Reported measurements

In the laboratory, CoO (ceramic, extrapolated to zero porosity, 298 K) shows a Young's modulus of 229 GPa.
According to lab measurements, Gd2O3 (cubic, 293 K) has a Young's modulus of 138 GPa.